{"formula": "Al6Si2O13", "source": "experimental", "melting point [K]": 2120}